Laboratory data

compound & method & unit cell \\
\hline
In2FeGaCuO7 (P63/mmc, (2,1)-type) & experiment & a = 3.342 Å, c = 28.82 Å \\
Ca(La0.5Ta0.5)O3 (perovskite, monoclinic) & experiment & a = 4.07 Å, b = 4.07 Å, c = 4.07 Å \\
La(OH)2Cl (1s monoclinic) & experiment & b = 3.98 Å \\
LuB22C2N (trigonal) & experiment & a = 5.595 Å \\
CuScSe2 (P-3, trigonal) & experiment & a = 3.889 Å, c = 6.265 Å \\
Pb2(TeO3)(SO4) (adanite, monoclinic) & experiment & b = 10.73 Å \\
RuS2 (Pa-3, laurite) & experiment & a = 5.614 Å \\
GaN (P63mc, powder, wurtzite) & experiment & a = 3.18 Å, c = 5.16 Å \\